Ti5Si3
Bandgap: 0 eV

IrLaSi2
Bandgap: 0 eV

Ir4Si10Y5
Bandgap: 0 eV

Si
Bandgap: 1.12 eV

PdSi
Bandgap: 0 eV

LaRhSi
Bandgap: 0 eV